Laboratory data

Experiment gives CaCO3 (R-3c, calcite, in the basal plane, 623 K) a thermal conductivity of 2.092 W/(m K).
Experiments find that Al (Fm-3m, fcc, 99.996 mass% purity) has a thermal conductivity of 238 W/(m K).
Experiments find that Pt (100 K) has a thermal conductivity of 85.6 W/(m K).
Experiment gives Nd2Zr2O7 (Fd-3m, ceramic, pyrochlore, approximate value, 1073 K) a thermal conductivity of 1.25 W/(m K).
Experiment gives Nb (280 K) a thermal conductivity of 51.8 W/(m K).
Experiment gives MgO (ceramic, pore-free) a thermal conductivity of 34.5 W/(m K).
Experiments find that Ce (900 K) has a thermal conductivity of 20.5 W/(m K).
Experiment gives BaSO4 (barite) a thermal conductivity of 2.5 W/(m K).
Experiments find that NaCl (323 K) has a thermal conductivity of 5.6 W/(m K).
Experiment gives SnSe (lattice part, undoped, along c, 300 K) a thermal conductivity of 1.7 W/(m K).
Experiment gives MgO (smoothed by polynomial fit, 250 K) a thermal conductivity of 54.96 W/(m K).
Experiment gives Ir (1500 K) a thermal conductivity of 111 W/(m K).